Measured properties

| formula | saturation magnetisation [T], experimental |
|---|---|
| CrO2 (P42/mnm, rutile, 293 K) | 0.647 |
| BaFe12O19 (P63/mmc, film, magnetoplumbite, approximate, PLD film on MgO/AlN/SiC) | 0.42 |
| Y3Fe5O12 (polycrystal, approximate value, 4.2 K) | 0.248 |
| Fe0.65Co0.35 (permendur, spontaneous magnetisation) | 2.45 |